Laboratory data

- NH4HSO4: melting point (experimental) 146.9 °C
- Ti3Al (α2, ordered hexagonal close packed): melting point (experimental) 1600 °C
- Ag (in N2): melting point (experimental) 961.8 °C
- TiCl2: melting point (experimental) 1025 °C